Measured properties

In the laboratory, TmInAu (P-62m, powder, Fe2P type) shows a unit cell of a = 7.66 Å, c = 3.83 Å.
According to lab measurements, Ag4Hg3In6Te14 (tetragonal) has a unit cell of a = 10.35 Å, c = 29.9 Å.